Measurements on B0.0053C0.9947 (film, diamond, zero resistance, boron-doped 0.53%, (111)-oriented) yield a superconducting temperature of 4.2 K.
By experiment, one obtains for YBa2Cu3O7 (nominal formula, oxygen-deficient by unstated amount) a superconducting temperature of 95 K.